## KI (cubic)
Lab-measured results
heat capacity: 53 J/(mol K)

## Bi2Te3 (R-3m, 298 K)
Lab-measured results
heat capacity: 124 J/(mol K)

## As2O3 (298 K)
Lab-measured results
heat capacity: 96 J/(mol K)

## Fe2SiO4 (298 K)
Lab-measured results
heat capacity: 130 J/(mol K)

## Sb2Te3 (R-3m, trigonal, 298 K)
Lab-measured results
heat capacity: 129 J/(mol K)

## Sb2Se3 (298 K)
Lab-measured results
heat capacity: 127 J/(mol K)

## Sr (298 K)
Lab-measured results
heat capacity: 26 J/(mol K)

## Yb2O3 (298 K)
Lab-measured results
heat capacity: 115 J/(mol K)